Reported measurements

composition, source, diffusion prefactor D0 [cm²/s]
"Nb (for O, 1333 to 1923 K)", experimental, 0.015
"Au0.995Cu0.005 (interdiffusion, for Cu, 659 to 827 K)", experimental, 0.00899